Laboratory data

composition	superconducting temperature (measured) [K]
HgBa2CaCu2O6 (film, Hg-1212, c-axis film on LaAlO3)	118
Nb (film, rf sputtered, 1000 nm thick, resistivity ratio 3.24)	9.04
Pb4Pt	2.8
Bi2Sr2CaCu2O8.195 (ceramic, onset, oxygen content estimated from resistivity)	62
Bi2Sr2CaCu2O8 (Bi-2212, onset, annealed in reducing conditions)	86
(Tl0.5Pb0.5)Sr2(Ca0.8Y0.2)Cu2O7 (Tl-1212)	107
LaFe4P12 (Im-3, filled skutterudite)	4
Ca10Ir4As8(Fe1.92Ir0.08As2)5 (P4/n, 10-4-8 type, tetragonal, Ir content x given as 0.07-0.08)	16